formula	unit cell (measured)
Na2S2O3(H2O)5 (monoclinic)	b = 21.57 Å, c = 7.525 Å
RbNb2O5F (Fd-3m, powder, pyrochlore-related, 298 K)	a = 10.49 Å
Ce0.33NbO3 (orthorhombic perovskite)	a = 3.89 Å, b = 3.91 Å, c = 7.86 Å
Cs2PtCl6 (Fm-3m, K2PtCl6 type (J1_1))	a = 10.19 Å
Si (Fd-3m, powder, nanocrystalline phase in 20 h ball-milled composite)	a = 5.433 Å
Na2CO3(H2O)7	a = 14.48 Å, b = 19.5 Å, c = 7.016 Å
La2.16Er1.84Ge3S12 (trigonal)	a = 19.216 Å, c = 7.876 Å
Ta2C (Mo2C type)	a = 3.104 Å
Pr2O2S (P-3m1, powder)	a = 3.968 Å, c = 6.786 Å
Nb2O5 (H, α-monoclinic)	a = 21.34 Å
Na2Sr2Al2(PO4)F9 (bøggildite, monoclinic)	b = 10.48 Å
Fe4N (γ', precipitates in nitrided R18 steel surface)	a = 3.776 Å
Sn (β (white tin), body-centred tetragonal)	a = 5.83 Å, c = 3.18 Å
Nb3Si (P42/n, Ti3P type)	a = 10.21 Å, c = 5.19 Å
VC0.773O0.099 (formula from chemical analysis)	a = 4.148 Å
Fe2TiO4 (powder, CaTi2O4-type, 298 K)	a = 2.947 Å, b = 9.645 Å, c = 9.909 Å
Na3YSi3O9	a = 15.033 Å, b = 15.142 Å, c = 15.213 Å
F (α, mC8, solid F2, below -227.6 C)	a = 5.5 Å, c = 7.28 Å
Ca5(SiO4)1.5(SO4)1.5F (P63/m, fluorellestadite)	a = 9.485 Å, c = 6.916 Å
InN	a = 3.544 Å
DyCo3B2 (P6/mmm, 298 K)	c = 3.015 Å
PdHg (P4/mmm, L1_0)	a = 4.28 Å, c = 3.69 Å
NdCoO3 (orthorhombic)	a = 5.336 Å, b = 5.336 Å, c = 7.547 Å
Rb3Ga3Ge7S20 (monoclinic)	a = 6.77 Å, b = 37.67 Å, c = 6.712 Å